composition & method & Curie temperature [K] \\
\hline
La0.5Ca0.5MnO3 (paramagnetic to ferromagnetic, antiferromagnetic at lower temperature) & experiment & 225 \\
Fe3O4 (magnetite) & experiment & 848 \\
Tb6Mn23 & experiment & 455 \\
MnAs0.6Sb0.4 & experiment & 225 \\
Cd0.97In0.03Cr2S4 (polycrystal, at 1 T) & experiment & 92.9 \\
Fe2Cr0.97Mn0.03Al (B2 type, disordered) & experiment & 358 \\
Ni3Fe (atomically disordered above order-disorder transition) & experiment & 863 \\
Gd0.88Mg0.12 & experiment & 184 \\
Fe2TiO4 (spinel) & experiment & 142 \\
La0.6Ba0.4Fe0.1Mn0.9O3 (polycrystal) & experiment & 181 \\
Gd2Fe17 (P63/mmc, polycrystal, hexagonal, arc-melted and annealed, minor impurity phase present) & experiment & 437 \\
CuFe2O4 (Fd-3m, spinel) & experiment & 730 \\
La0.6Bi0.4Mn0.6Fe0.4O3 (Pnma, polycrystal, orthorhombic perovskite, glassy ferromagnet, AFM-like transition near 60 K) & experiment & 95 \\
Fe3Si & experiment & 823 \\
Fe1.45Ti0.55O3 (ceramic, approximate) & experiment & 610 \\
Fe5GeTe2 & experiment & 310 \\